Values from experiment

[lab-measured] NaBH4 (298 K): standard entropy = 101.34 J/(mol K)
[lab-measured] TiC (Fm-3m, NaCl type, 298 K): standard entropy = 24 J/(mol K)
[lab-measured] Rb2CO3 (298 K): standard entropy = 186 J/(mol K)
[lab-measured] Ca2SiO4 (γ Ca-olivine, 298 K): standard entropy = 115.58 J/(mol K)
[lab-measured] W (bcc, 298 K): standard entropy = 33.6 J/(mol K)
[lab-measured] P (red, 298.15 K): standard entropy = 22.81 J/(mol K)
[lab-measured] Gd2O3 (298 K): standard entropy = 150.72 J/(mol K)
[lab-measured] BeO (alpha, 298 K): standard entropy = 14.14 J/(mol K)
[lab-measured] AlBr3 (298 K): standard entropy = 184.1 J/(mol K)
[lab-measured] H3PO4 (monoclinic): standard entropy = 110 J/(mol K)
[lab-measured] W2C (298 K): standard entropy = 73.346 J/(mol K)
[lab-measured] LiNbO3 (hexagonal, 298 K): standard entropy = 85.4 J/(mol K)